Task: give the experimental result for Si (neutral-defect term of the doping-dependent diffusivity, for B).
Answer: diffusion prefactor D0 0.037 cm²/s

Q: What diffusion prefactor D0 has been measured for Fe0.94Ti0.06 (polycrystal, for Fe, 1273 to 1673 K)?
A: 0.4 cm²/s.

Task: give the experimental result for Ti (P63/mmc, α (hcp), for N).
Answer: diffusion prefactor D0 0.012 cm²/s

Q: What diffusion prefactor D0 has been measured for Cu0.855Sn0.145 (β, intrinsic diffusion coefficient, for Sn, 874 to 993 K)?
A: 30.5 cm²/s.